As measured, Zn (ITS-90 freezing point at 1 atm) is found to have a melting point of 693 K.
As measured, AlN (hexagonal) is found to have a melting point of 3270 K.
VO2 (tetragonal) was studied experimentally, and its melting point equals 1820 K.
Mn2SiO4 (incongruent) was studied experimentally, and its melting point equals 1620 K.
PrSn3 (fcc) was studied experimentally, and its melting point equals 1420 K.
As measured, Cs3NdI6 is found to have a melting point of 962 K.
Ne (Fm-3m, fcc) was studied experimentally, and its melting point equals 25 K.
Fe2SiO4 (fayalite) was studied experimentally, and its melting point equals 1480 K.
As measured, TiO2 (rutile) is found to have a melting point of 2140 K.
ZrO2 (cubic) was studied experimentally, and its melting point equals 2980 K.
As measured, ZrO2 is found to have a melting point of 3040 K.
As measured, CdF2 (cubic) is found to have a melting point of 1370 K.
Si (approximate value) was studied experimentally, and its melting point equals 1690 K.
As measured, MgAg (bcc) is found to have a melting point of 1090 K.
As measured, Ce (bcc) is found to have a melting point of 1070 K.
As measured, K2SO4 is found to have a melting point of 1350 K.
CaMgSi2O6 was studied experimentally, and its melting point equals 1660 K.
As measured, Lu2O3 (C-type cubic, recommended value) is found to have a melting point of 2760 K.
LiIO3 was studied experimentally, and its melting point equals 692 K.
As measured, Xe (fcc) is found to have a melting point of 161 K.
As measured, Cl2 (orthorhombic) is found to have a melting point of 172 K.
As measured, AgGaSe2 (I-42d, chalcopyrite) is found to have a melting point of 1120 K.
La2SiO5 (monoclinic) was studied experimentally, and its melting point equals 2200 K.
Pb (approximate) was studied experimentally, and its melting point equals 600 K.